Q: What isomer shift has been measured for EuMnO3 (relative to 151Sm (SmF3) source, for Eu, 294.8 K)?
A: 0.71 mm/s.

Q: What isomer shift has been measured for Zr3Fe (stable, Re3B type, relative to α-Fe, for Fe, 298 K)?
A: -0.319 mm/s.

Task: give the experimental result for Mg0.668Mn0.332Fe2O4 (powder, against Co57 in stainless steel source, for Fe).
Answer: isomer shift 0.3 mm/s

Q: What isomer shift has been measured for Rb2RuCl5(NO) (relative to Ru metal, for Ru, 4.2 K)?
A: -0.37 mm/s.

Q: What isomer shift has been measured for Fe0.947Cr0.053H0.90 (9R-type metal lattice, against alpha-Fe0.947Cr0.053, both h and c sites, for Fe, 4.2 K)?
A: 0.49 mm/s.

Q: What isomer shift has been measured for Cu5FeS4 (bornite, centre shift vs Fe, tetrahedral Fe3+, for Fe, 298 K)?
A: 0.39 mm/s.

Q: What isomer shift has been measured for Fe0.5Co0.5 (powder, relative to metallic iron; mechanically alloyed, nanocrystalline, for Fe, 298 K)?
A: 0.042 mm/s.

Task: give the experimental result for RuO2 (relative to Ru metal, for Ru, 4.2 K).
Answer: isomer shift -0.24 mm/s

Task: give the experimental result for Ru(NH3)5(NO)Cl3(H2O) (relative to Ru metal, for Ru, 4.2 K).
Answer: isomer shift -0.18 mm/s

Q: What isomer shift has been measured for K2FeO4 (relative to 57Co in stainless steel source, for Fe, 78 K)?
A: -0.69 mm/s.

Q: What isomer shift has been measured for SbCl3 (relative to 121SnO2; centre shift, including second-order Doppler term, for Sb, 78 K)?
A: -13.8 mm/s.

Task: give the experimental result for Ba2FeSe3 (relative to Fe metal, for Fe, 78 K).
Answer: isomer shift 0.76 mm/s

Q: What isomer shift has been measured for FeCl2(H2O)4 (relative to iron metal at 290 K, for Fe, 77 K)?
A: 1.34 mm/s.

Q: What isomer shift has been measured for Pr2Fe17 (6c site, relative to room-temperature alpha-Fe, for Fe, 85 K)?
A: 0.24 mm/s.

Task: give the experimental result for Fe3(PO4)2(H2O)4 (relative to iron metal, Fe site 2, for Fe, 4.2 K).
Answer: isomer shift 1.21 mm/s

Q: What isomer shift has been measured for Ca2Mg4.7Fe0.3Si8O22(OH)2 (amphibole, relative to Fe; octahedral Fe2+, area fraction 0.10, for Fe, 77 K)?
A: 1.27 mm/s.

Q: What isomer shift has been measured for AuCd (relative to Au in Pt (197Au, 77 keV), for Au)?
A: 0.77 mm/s.

Task: give the experimental result for Sn3O(OH)2SO4 (relative to SnO2, for Sn, 77 K).
Answer: isomer shift 2.57 mm/s

Q: What isomer shift has been measured for Al4(Fe(CN)6)3 (relative to metallic iron, for Fe, 80 K)?
A: -0.08 mm/s.

Q: What isomer shift has been measured for Zn0.15Fe2.85O4 (powder, spinel, relative to alpha-Fe at room temperature, octahedral B site, magnetic component, for Fe, 298 K)?
A: 0.56 mm/s.

Q: What isomer shift has been measured for CaLaBaCu2.97Fe0.03O7 (P4/mmm, relative to metallic Fe at RT; doublet B, Fe at Cu(1) site, fivefold pyramidal oxygen coordination, for Fe, 298 K)?
A: 0.021 mm/s.

Q: What isomer shift has been measured for RbSbCl6 (centre shift relative to SnO2 or CaSnO3 source, source and absorber both at 80 K, for Sb, 80 K)?
A: -2.7 mm/s.

Q: What isomer shift has been measured for NpAs2 (237Np, against NpAl2, for Np, 4.2 K)?
A: 3 mm/s.

Q: What isomer shift has been measured for Ni (dilute Au impurity in host (197Pt-doped), relative to Au metal, for Au, 4.2 K)?
A: 4.7 mm/s.

Q: What isomer shift has been measured for Co2HfSn (relative to BaSnO3 source at room temperature, for Sn, 468 K)?
A: 1.31 mm/s.

Task: give the experimental result for MgCr2O4 (Fd-3m, spinel, relative to stainless steel; 3% Fe2+ impurity on A site, for Fe).
Answer: isomer shift 0.99 mm/s

Task: give the experimental result for W (dilute 57Co(57Fe) impurity in the bulk lattice; shift of K4Fe(CN)6 absorber relative to this source matrix, for Fe).
Answer: isomer shift -0.18 mm/s

Task: give the experimental result for La0.3Sr0.7FeO3 (perovskite, relative to Fe foil, Fe5+ site, for Fe, 4.2 K).
Answer: isomer shift -0.05 mm/s

Task: give the experimental result for MnTe (against 125I/Cu, for Te, 82 K).
Answer: isomer shift 0.2 mm/s

Q: What isomer shift has been measured for AuCN (relative to 197Au in Pt source, for Au, 4.2 K)?
A: 2.35 mm/s.

Q: What isomer shift has been measured for EuS (151Eu, Eu2+, against Eu2O3, for Eu, 80 K)?
A: -12.51 mm/s.

Q: What isomer shift has been measured for ICN (129I resonance, relative to ZnTe source, for I, 80 K)?
A: 1.19 mm/s.